CsDyP2O7 by measurement -> unit cell a = 7.907 Å, b = 10.959 Å, c = 8.809 Å
ZrTe2 (P-3m1, CdI2 type) by measurement -> unit cell c = 6.63 Å
Ag1.5Pb22As33.5S72 (argentobaumhauerite, triclinic) by measurement -> unit cell a = 7.905 Å, b = 8.468 Å, c = 44.41 Å
Ca2Al(OH)6I by measurement -> unit cell a = 5.73 Å, c = 7.6 Å
Ni50.1Mn28.5Ga21.4 (polycrystal, 5M martensite, melt-spun fibre, ordering heat-treated, 298 K) by measurement -> unit cell a = 4.22 Å, b = 5.57 Å, c = 20.96 Å
Rb2NpF7 (monoclinic) by measurement -> unit cell a = 6.26 Å, b = 13.42 Å, c = 8.9 Å
DyH0.20 (675 K) by measurement -> unit cell a = 3.627 Å, c = 5.726 Å
PdTi2 (I4/mmm, C11b) by measurement -> unit cell a = 3.09 Å, c = 10.084 Å
CuAlSe2 (I-42d, chalcopyrite) by measurement -> unit cell a = 5.602 Å
SiU3 (tI16) by measurement -> unit cell a = 6.029 Å, c = 8.696 Å
K3UF7 (α, cubic) by measurement -> unit cell a = 9.21 Å
NaSrBO3 (β) by measurement -> unit cell a = 6.062 Å, b = 5.41 Å, c = 9.147 Å
CrN (Fm-3m, NaCl type) by measurement -> unit cell a = 4.148 Å
CuGaO2 (delafossite) by measurement -> unit cell a = 2.98 Å
Bi2MnSr (I4/mmm, D023) by measurement -> unit cell a = 4.58 Å, c = 23.13 Å
CaZn13 (Fm-3c, D23) by measurement -> unit cell a = 12.13 Å
Li0.951Ni0.895Co0.101Fe0.053O2 (R-3m, α-NaFeO2 type) by measurement -> unit cell a = 2.876 Å, c = 14.203 Å
P (triclinic) by measurement -> unit cell a = 11.5 Å
Te2Cl by measurement -> unit cell a = 14.82 Å, b = 12.81 Å, c = 4 Å
La1.85Sr0.15CuO4 (I4/mmm, oxygen content 4-δ) by measurement -> unit cell a = 3.779 Å
LaRu2Zn20 (Fd-3m, CeCr2Al20 type) by measurement -> unit cell a = 14.426 Å
EuBa2Cu3O7 (polycrystal, oxygen-deficient O(7-delta), 300 K) by measurement -> unit cell a = 3.847 Å, b = 3.907 Å, c = 11.722 Å
Al(H2O)6Cl3 (S2_2) by measurement -> unit cell a = 11.8 Å, c = 11.79 Å
Cs by measurement -> unit cell a = 6.045 Å
Ti2N (I41/amd, δ) by measurement -> unit cell a = 4.149 Å, c = 8.786 Å
S (fibrous chain sulfur, monoclinic) by measurement -> unit cell a = 17.6 Å, b = 9.25 Å, c = 13.8 Å
Ni3Ti (P63/mmc, DO24) by measurement -> unit cell a = 5.093 Å, c = 8.32 Å
NdVO3 (orthorhombic) by measurement -> unit cell a = 5.44 Å, b = 5.589 Å, c = 7.733 Å
CaB3O4(OH)3(H2O) (colemanite, P21/a setting, 298 K) by measurement -> unit cell a = 8.743 Å, b = 11.264 Å, c = 6.102 Å
SrCo0.95Mo0.05O3 (P4/mmm, tetragonal perovskite, oxygen-deficient, O3-delta) by measurement -> unit cell a = 3.855 Å, c = 7.742 Å
Ge3N4 (β) by measurement -> unit cell a = 8.028 Å, c = 3.077 Å
Cu5FeS4 (bornite, cubic, metastable) by measurement -> unit cell a = 10.94 Å